Measured properties

Researchers measured Nb0.85W0.15 and found that its superconducting temperature is 5.8 K.

Researchers measured Mg0.70Zn0.30 (amorphous) and found that its superconducting temperature is 0.11 K.

Researchers measured V3Si (Pm-3n, polycrystal, A15, unirradiated, unannealed, with V5Si3 precipitates) and found that its superconducting temperature is 17 K.

When Mo (film, highest value, enhanced by optimised thin-film deposition) is measured, the superconducting temperature is 6.7 K.

When YBa2Cu3O7 (powder, onset, offset at 81 K) is measured, the superconducting temperature is 90 K.

Researchers measured Lu2Fe3Si5 (U2Mn3Si5 type) and found that its superconducting temperature is 6.8 K.

Researchers measured Y0.88Ca0.12Ba2Cu3O6.793 and found that its superconducting temperature is 82 K.

When AsPd5 (complex) is measured, the superconducting temperature is 0.46 K.

Researchers measured Bi (film, vapor-quenched at liquid-helium temperature) and found that its superconducting temperature is 6 K.

Researchers measured Nb0.55Ti0.45 (bcc, maximum of alloy system, at about 30 wt% Ti) and found that its superconducting temperature is 9.6 K.

When V3Ir (Pm-3n, A15) is measured, the superconducting temperature is 1.7 K.

When Mo6PrSe8 (hR15) is measured, the superconducting temperature is 9.2 K.

When GdMo6S8 (Chevrel) is measured, the superconducting temperature is 1.4 K.

Researchers measured BaPtSi3 (BaNiSn3 type) and found that its superconducting temperature is 2.2 K.

When AuTl is measured, the superconducting temperature is 1.9 K.

Researchers measured YBa2Cu3O7 (film, zero resistance, approximate; oxygen-deficient O7-x, x not stated; c-axis oriented film on MgO(100)) and found that its superconducting temperature is 80 K.

When (La0.9Sr0.1)2CuO4 (approximate composition, near Sr solubility limit) is measured, the superconducting temperature is 40 K.

When CuRh2S4 (Fd-3m, spinel) is measured, the superconducting temperature is 4.4 K.

Researchers measured La1.9Ba0.1CuO4 (polycrystal, 50% resistive transition, zero field) and found that its superconducting temperature is 27 K.

When La3Al is measured, the superconducting temperature is 6.2 K.

When MgB2 (film, 140 nm sputtered film, parallel to ab) is measured, the superconducting temperature is 34 K.

Researchers measured Nb3Sn (fast-neutron irradiated 4x10^20 cm^-2, unannealed) and found that its superconducting temperature is 2.2 K.

Researchers measured YBa2Cu4O8 (Y124, approximate value) and found that its superconducting temperature is 80 K.

When Ti0.99Fe0.01 (α^m (martensitic, hexagonal), midpoint of broad transition, about 1 K wide) is measured, the superconducting temperature is 2.6 K.

Researchers measured La1.7Tb0.1Sr0.2CuO4 (onset, oxygen content 4-y) and found that its superconducting temperature is 30 K.

When C (film, diamond, heavily boron-doped, resistive onset) is measured, the superconducting temperature is 7 K.

Researchers measured Cd (hexagonal) and found that its superconducting temperature is 0.55 K.

Researchers measured ThB6 (Pm-3m, CaB6 type) and found that its superconducting temperature is 0.74 K.

When Bi2Sr2Ca3Cu4O12 (2234, ideal formula) is measured, the superconducting temperature is 90 K.

When La2Rh3Si5 (oI40 (Co3Si5U2)) is measured, the superconducting temperature is 4.5 K.

Researchers measured PdH (film, H implanted into Pd, maximum Tc, H/Pd about 1) and found that its superconducting temperature is 8.8 K.

Researchers measured Nb0.992Co0.008 and found that its superconducting temperature is 8.5 K.